Values from experiment

## AgBr (approximate value)
Experimental results
Frenkel pair formation energy: 1.3 eV

## AgBr (cation Frenkel defect, for Ag)
Experimental results
Frenkel pair formation energy: 1.1 eV

## PbF2 (β, for F)
Experimental results
Frenkel pair formation energy: 0.88 eV

## UO2 (for O)
Experimental results
Frenkel pair formation energy: 3.1 eV

## AgBr (Fm-3m, rocksalt, no Debye-Hückel correction, for Ag)
Experimental results
Frenkel pair formation energy: 1.06 eV

## SrF2 (for F, 503 to 1253 K)
Experimental results
Frenkel pair formation energy: 2.4 eV

## Fe (α, after electron irradiation, from stored energy per resistivity recovery, for Fe)
Experimental results
Frenkel pair formation energy: 6.3 eV

## AgBr (approximate, extrapolated to 0 K)
Experimental results
Frenkel pair formation energy: 1.3 eV